Measurements on Np (enthalpy of atomisation) yield a cohesive energy of 465 kJ/mol.
Measurements on HgS (298 K) yield a cohesive energy of 398.3 kJ/mol.
Measurements on Cs (atomization enthalpy at 25 C, 298 K) yield a cohesive energy of 76.5 kJ/mol.
By experiment, one obtains for K (atomisation enthalpy at 298 K, 298 K) a cohesive energy of 90 kJ/mol.
Measurements on Ca (sublimation enthalpy) yield a cohesive energy of 176 kJ/mol.
Measurements on Al (atomisation enthalpy at 298 K from standard-state element, 298 K) yield a cohesive energy of 330.9 kJ/mol.
By experiment, one obtains for C (standard atomisation enthalpy at 298 K, 298.15 K) a cohesive energy of 718.38 kJ/mol.
By experiment, one obtains for Ga (enthalpy of atomization at 25 C, 298 K) a cohesive energy of 277 kJ/mol.
By experiment, one obtains for BaF2 (atomization energy of the solid, per formula unit) a cohesive energy of 1533 kJ/mol.
By experiment, one obtains for Sb (enthalpy of atomisation at 298.15 K, 298 K) a cohesive energy of 265 kJ/mol.
Measurements on Ce (enthalpy of atomisation at 298 K, not 0 K, 298 K) yield a cohesive energy of 423 kJ/mol.
By experiment, one obtains for Sb (enthalpy of atomization at 298 K, 298 K) a cohesive energy of 262.3 kJ/mol.
Measurements on Re yield a cohesive energy of 774.9 kJ/mol.
By experiment, one obtains for La (standard sublimation enthalpy, 298 K) a cohesive energy of 431 kJ/mol.
Measurements on Fe3O4 (atomisation enthalpy at 298 K, 298.15 K) yield a cohesive energy of 3364 kJ/mol.
By experiment, one obtains for As (rhombohedral, enthalpy of atomization at 298 K, 298 K) a cohesive energy of 302.5 kJ/mol.
Measurements on Sr (standard enthalpy of sublimation) yield a cohesive energy of 164 kJ/mol.
By experiment, one obtains for Eu (heat of sublimation at 25 C, 298 K) a cohesive energy of 175.3 kJ/mol.
Measurements on Ba (standard enthalpy of atomization, not 0 K) yield a cohesive energy of 177.8 kJ/mol.
By experiment, one obtains for Nb (bcc, atomization enthalpy at 298.15 K, not 0 K, 298.15 K) a cohesive energy of 724 kJ/mol.
By experiment, one obtains for Pt (enthalpy of formation of the gas, 298 K) a cohesive energy of 565.3 kJ/mol.
Measurements on Al (fcc, atomization enthalpy at 298 K, 298 K) yield a cohesive energy of 324.3 kJ/mol.
Measurements on In (standard atomization enthalpy) yield a cohesive energy of 244 kJ/mol.
Measurements on W (heat of sublimation at 25 C, 298 K) yield a cohesive energy of 850 kJ/mol.
Measurements on Cs (standard enthalpy of atomisation (sublimation), not 0 K) yield a cohesive energy of 76 kJ/mol.
By experiment, one obtains for SiO2 (enthalpy of atomisation at 298 K, 298 K) a cohesive energy of 1864.9 kJ/mol.
By experiment, one obtains for Pb (atomisation enthalpy at 298 K, from standard state, 298 K) a cohesive energy of 195.2 kJ/mol.
Measurements on Os (sublimation enthalpy) yield a cohesive energy of 791 kJ/mol.
By experiment, one obtains for Zn (enthalpy of atomization at 298 K, from standard state, 298 K) a cohesive energy of 130.42 kJ/mol.
By experiment, one obtains for Ni (enthalpy of atomization at 298 K, 298 K) a cohesive energy of 429.7 kJ/mol.
Measurements on InSb (F-43m, zincblende, heat of atomization at 298 K, from thermochemical data, 298 K) yield a cohesive energy of 538 kJ/mol.
By experiment, one obtains for In (sublimation enthalpy to monatomic gas at 298 K, 298 K) a cohesive energy of 243.3 kJ/mol.